composition	bond length (experimental) [Å]
Pr2O3 (La2O3 type, for Pr-O)	2.38
Ca2B(OH)4AsO4 (cahnite, mean As-O in AsO4, for As-O)	1.68